Laboratory data

composition, source, work of adhesion [J/m²]
"TiC (ceramic, liquid metal, reactive wetting, after 120 min in argon, with Al0.9957Cu0.0043, 1273 K)", experimental, 1.352
"Al2O3 (liquid metal, high vacuum or neutral gas, with Ni, 1773 K)", experimental, 1.2
"W2B5 (liquid metal, in argon, with Co)", experimental, 1.68
"CoO (liquid metal, with Co)", experimental, 3.18
Al2O3 (with Ni), experimental, 0.65
"C (Fd-3m, diamond, liquid metal, with Cu, 1373 K)", experimental, 0.235
"Al2O3 ((0001) face, liquid metal, with Ni)", experimental, 1.275
"Al2O3 (sapphire, liquid metal, in vacuum, with Ni, 1773 K)", experimental, 1.39
"C (graphite, liquid alloy, with Ag0.999Ti0.001, 1273 K)", experimental, 0.99
"BeO (liquid metal, with Fe, 1820 K)", experimental, 0.3
"BN (hexagonal, liquid metal, with Sn, 1273 K)", experimental, 0.06
"MgO ((100) face, liquid metal, purified H2, as-received surface, with Sn, 873 K)", experimental, 0.121
"Al2O3 (liquid metal, with Fe, 1853 K)", experimental, 1.205
"C (Fd-3m, diamond, liquid metal, with Au, 1423 K)", experimental, 0.12
"Al2O3 (liquid metal, with Co, 1803 K)", experimental, 1.14
"C (graphite, liquid metal, with Ni, 1773 K)", experimental, 2.985
"BN (cubic, liquid metal, with Sn, 1373 K)", experimental, 0.115
"C (graphite, liquid alloy, with Sn0.991Ti0.009, 1423 K)", experimental, 0.56
"BeO (liquid metal, with Ni)", experimental, 0.965
"ZrB2 (liquid metal, in argon, with Ni)", experimental, 2.02
"Cr2O3 (liquid metal, in Ar, with Fe)", experimental, 2.52
"Al2O3 (α, liquid metal, approximate value, with Al)", experimental, 0.9
"SiO2 (amorphous, liquid metal with 2 at% Ti, TiO interlayer forms, with Cu0.98Ti0.02, 1423 K)", experimental, 2.185
"C (graphite, liquid metal, with Al, 1073 K)", experimental, 0.07